Stannous oxide (SnO) has a 0.7 eV band gap.

Another example is Sr₃Ge₂O₄Se₃, with a band gap of approximately 2.96 eV.

How wide is the band gap in niobium(V) oxide? It's around 3.4 eV.

Consider BiCuSO, which has a band gap of 1.07 eV.

Sb₅O₇I (Eg = 3.3 eV) is a wide-gap material.

Calcium titanate is a wide-gap material with a band gap of 3.5 eV.